compound & method & formation enthalpy [kJ/mol] \\
\hline
Re2O7 (298 K) & experiment & -1243.5 \\